Measured properties

Experiments find that Tm (298 K) has a heat capacity of 26.9 J/(mol K).
Experiment gives Ge (293 K) a heat capacity of 23.5 J/(mol K).
Experiments find that Zn3(PO4)2 (298 K) has a heat capacity of 234.1 J/(mol K).
Experiment gives Sn (Fd-3m, gray, 286.2 K) a heat capacity of 25.656 J/(mol K).
Experiments find that Ni (300 K) has a heat capacity of 26.32 J/(mol K).
Experiment gives NH4NO3 (β, 273 to 304 K) a heat capacity of 136 J/(mol K).
Experiments find that Be (mean over range, 273 to 319 K) has a heat capacity of 15 J/(mol K).
Experiment gives PbS (mean over 0-100 C, 273 to 373 K) a heat capacity of 51 J/(mol K).
Experiments find that HfC (298 K) has a heat capacity of 34.43 J/(mol K).
Experiments find that Cr2O3 (298 K) has a heat capacity of 118.91 J/(mol K).
Experiment gives PbF2 (beta, 298.15 K) a heat capacity of 74.27 J/(mol K).
Experiment gives KAl2(AlSi3O10)(OH)2 (muscovite, 295 K) a heat capacity of 302 J/(mol K).
Experiment gives Yb (300 K) a heat capacity of 26 J/(mol K).
Experiments find that Os (298 K) has a heat capacity of 24.758 J/(mol K).
Experiment gives CsBr (298 K) a heat capacity of 51.76 J/(mol K).
Experiment gives Cr3C2 (298.15 K) a heat capacity of 99.33 J/(mol K).
Experiment gives K2CO3 (298 K) a heat capacity of 125 J/(mol K).
Experiments find that KAlSi2O6 (leucite, 298 K) has a heat capacity of 164.1 J/(mol K).
Experiment gives Na2B4O7 (293 K) a heat capacity of 186 J/(mol K).
Experiment gives FeSO4(H2O)7 (polycrystal, 299.37 K) a heat capacity of 396.1 J/(mol K).
Experiment gives Al6Si2O13 (mullite, 298 K) a heat capacity of 322.2 J/(mol K).
Experiment gives Be (273 to 373 K) a heat capacity of 16.7 J/(mol K).
Experiment gives Dy (298 K) a heat capacity of 27.6 J/(mol K).
Experiments find that MoCl3 (298 K) has a heat capacity of 94.8 J/(mol K).
Experiment gives Mg2SiO4 (forsterite, Cp, 300 K) a heat capacity of 119.1 J/(mol K).
Experiment gives Mo (bcc, 293 K) a heat capacity of 24 J/(mol K).
Experiments find that AlI3 (298 K) has a heat capacity of 98.89 J/(mol K).
Experiments find that CuCl (298 K) has a heat capacity of 49 J/(mol K).
Experiments find that SiO2 (291 K) has a heat capacity of 45.3 J/(mol K).
Experiments find that P (white, 298 K) has a heat capacity of 24.7 J/(mol K).
Experiments find that Al (conductor material) has a heat capacity of 24.2 J/(mol K).
Experiments find that TiO2 (I41/amd, anatase, corrected for H2O content, 298.16 K) has a heat capacity of 55.26 J/(mol K).